What is the forbidden gap of Pd₂HfAl? It has none, as it is a metal. What is the forbidden gap of Pd1.25Te2? It has none, as it is a metal.